Laboratory data

[experimental] CuCl (bulk value): zone-centre LO phonon = 26 meV
[experimental] ZnSe (F-43m, zincblende, 4 K): zone-centre LO phonon = 31 meV
[experimental] SnTe (Fm-3m, rock-salt, 4 K): zone-centre LO phonon = 17 meV
[experimental] GaN (approximate, low temperature): zone-centre LO phonon = 92 meV